Experimental results

Experiments find that B4C (ceramic, hot-pressed, minor free carbon phase) has a Poisson's ratio of 0.17.

Experiment gives AlN a Poisson's ratio of 0.31.

Experiment gives Rh (Fm-3m, polycrystal, fcc, derived from measured elastic moduli) a Poisson's ratio of 0.26.

Experiments find that In (I4/mmm, A6 (tetragonal)) has a Poisson's ratio of 0.455.

Experiment gives Pu (α) a Poisson's ratio of 0.15.

Experiment gives HfO2 (bulk value) a Poisson's ratio of 0.25.

Experiment gives CaSO4 (anhydrite, isotropic polycrystal average) a Poisson's ratio of 0.28.

Experiment gives TlCl (Pm-3m, CsCl type, Hill average from single-crystal constants, 298 K) a Poisson's ratio of 0.324.